According to lab measurements, Cu50Ti50 (amorphous, 293 K) has a Vickers hardness of 5.98 GPa.
According to lab measurements, SiC (ceramic, plasma pressure compacted at 1700 C, 100% dense) has a Vickers hardness of 21.5 GPa.
According to lab measurements, Al23O27N5 (ceramic, γ-AlON, transparent ceramic, nominal AlON composition) has a Vickers hardness of 19.5 GPa.
According to lab measurements, HfC (Fm-3m, NaCl type) has a Vickers hardness of 27 GPa.
In the laboratory, Y2O3 shows a Vickers hardness of 6.8 GPa.
In the laboratory, Ga2O3 (C2/m, (010) face, β) shows a Vickers hardness of 6.55 GPa.
In the laboratory, TiB2 (ceramic, 1 kg load, >97% dense) shows a Vickers hardness of 24.5 GPa.
According to lab measurements, Si3N4 (ceramic, bearing-grade ceramic, sample A, 196 N load) has a Vickers hardness of 14.9 GPa.
In the laboratory, MgO (ceramic) shows a Vickers hardness of 6.6 GPa.
In the laboratory, Si ((111) face, 50 g load) shows a Vickers hardness of 10.8 GPa.
According to lab measurements, WB2 (WB2 type) has a Vickers hardness of 27.7 GPa.
In the laboratory, Mo2C (298 K) shows a Vickers hardness of 15.5 GPa.